Measured properties

MgAl2O4 (Fd-3m, ceramic, spinel, sintered, about 5% porosity) | measured | Young's modulus 237.9 GPa
Al (high purity, without considerable cold work) | measured | Young's modulus 69 GPa
W (derived from tabulated single-crystal compliances, along [110]) | measured | Young's modulus 389 GPa
Ni (commercial purity, typical value, 298 K) | measured | Young's modulus 200 GPa